Values from experiment

Sb (along c, 273 to 293 K) | measured | linear thermal expansion coefficient 16.2 10⁻⁶/K
Al2O3 (sapphire, along c) | measured | linear thermal expansion coefficient 8.33 10⁻⁶/K
Cu0.71Zn0.29 (273 to 373 K) | measured | linear thermal expansion coefficient 19.06 10⁻⁶/K
Al2O3 (ceramic, substrate ceramic) | measured | linear thermal expansion coefficient 6.5 10⁻⁶/K
Ti (200 K) | measured | linear thermal expansion coefficient 7.4 10⁻⁶/K
Al2O3 (R-3c, ceramic, corundum, sintered, 273.15 to 473.15 K) | measured | linear thermal expansion coefficient 6.5 10⁻⁶/K
AlN (hexagonal) | measured | linear thermal expansion coefficient 5.7 10⁻⁶/K
ZnO (zincite, along c) | measured | linear thermal expansion coefficient 5 10⁻⁶/K
VC0.82 (cubic, 298 to 1273 K) | measured | linear thermal expansion coefficient 7.31 10⁻⁶/K
Cu (nominal average) | measured | linear thermal expansion coefficient 16.5 10⁻⁶/K
Al2O3 (powder, along c, 293 to 773 K) | measured | linear thermal expansion coefficient 8.1 10⁻⁶/K
LiCaAlF6 (P-31c, Cr3+-doped laser crystal, along c) | measured | linear thermal expansion coefficient 3.6 10⁻⁶/K
Ca2Al2FeSi3O12(OH) (epidote, in (010) plane, perpendicular to principal axis III, along principal axis I, 298 K) | measured | linear thermal expansion coefficient 10.25 10⁻⁶/K
Mg (273 to 873 K) | measured | linear thermal expansion coefficient 29.3 10⁻⁶/K
K (bcc, 273 to 323 K) | measured | linear thermal expansion coefficient 83.3 10⁻⁶/K
U3Si2 (P4/mbm, D5a type) | measured | linear thermal expansion coefficient 15.5 10⁻⁶/K